Reported measurements

In the laboratory, NdMn7O12 (monoclinic perovskite-like) shows a monoclinic angle β of 91.18 °.
In the laboratory, Fe3(PO4)2(OH)2 (barbosalite) shows a monoclinic angle β of 120.25 °.
According to lab measurements, CaPb2TeO6 (monoclinic) has a monoclinic angle β of 108.64 °.
According to lab measurements, Bi7CuPb3S10Se4 (nordströmite) has a monoclinic angle β of 94.3 °.
In the laboratory, MnSO4(H2O)4 (ilesite) shows a monoclinic angle β of 90.8 °.
In the laboratory, CuPtF6 (monoclinic) shows a monoclinic angle β of 91.6 °.
According to lab measurements, HoP5O14 (type II) has a monoclinic angle β of 91.34 °.
In the laboratory, TlPbAs2SbS6 (jentschite) shows a monoclinic angle β of 108.06 °.
In the laboratory, (PbS)1.12VS2 (monoclinic misfit layer, VS2 sublattice) shows a monoclinic angle β of 98.97 °.
According to lab measurements, Li2SO4(H2O) (monoclinic) has a monoclinic angle β of 107.58 °.
According to lab measurements, (NH4)(VO)(PO4)(H2O) has a monoclinic angle β of 91.092 °.
In the laboratory, Eu2SiO4 (monoclinic, 298 K) shows a monoclinic angle β of 122.01 °.